## Cu (polycrystal, polycrystalline average)
Lab-measured results
Poisson's ratio: 0.34

## CsBr (Pm-3m, CsCl structure, Hill average of single-crystal constants, 300 K)
Lab-measured results
Poisson's ratio: 0.259

## AlN
Lab-measured results
Poisson's ratio: 0.26

## Ca (348 K)
Lab-measured results
Poisson's ratio: 0.31

## SiC (ceramic)
Lab-measured results
Poisson's ratio: 0.25

## LiCl (Fm-3m, rock salt, Hill average of single-crystal constants, 295 K)
Lab-measured results
Poisson's ratio: 0.248

## Y (derived from other measured elastic data)
Lab-measured results
Poisson's ratio: 0.265

## Dy
Lab-measured results
Poisson's ratio: 0.245

## TiC (ceramic)
Lab-measured results
Poisson's ratio: 0.181

## YbF3
Lab-measured results
Poisson's ratio: 0.28

## U (298 K)
Lab-measured results
Poisson's ratio: 0.23

## Se
Lab-measured results
Poisson's ratio: 0.27

## Si3N4 (ceramic, bearing-ball grade)
Lab-measured results
Poisson's ratio: 0.26

## BaF2 (Hill average of single-crystal elastic constants, 298 K)
Lab-measured results
Poisson's ratio: 0.307

## ZnS (polycrystal, cubic, isotropic average from single-crystal data, 293 K)
Lab-measured results
Poisson's ratio: 0.31

## SiC (typical value)
Lab-measured results
Poisson's ratio: 0.15

## B4C (ceramic, hot pressed, 97% purity, 99% dense, average of seven samples)
Lab-measured results
Poisson's ratio: 0.17

## Ni (quasi-isotropic, 298 K)
Lab-measured results
Poisson's ratio: 0.3098

## Hf (Voigt-Reuss-Hill average from elastic constants)
Lab-measured results
Poisson's ratio: 0.28

## SiC (ceramic, α, hot-pressed, minor β and glassy grain boundary phase)
Lab-measured results
Poisson's ratio: 0.17

## HfC (ceramic)
Lab-measured results
Poisson's ratio: 0.166

## Mg2SiO4 (Pnma, olivine, Hill average from single-crystal elastic constants, 298 K)
Lab-measured results
Poisson's ratio: 0.24

## Fe (99.9+% purity)
Lab-measured results
Poisson's ratio: 0.29

## LaPO4
Lab-measured results
Poisson's ratio: 0.28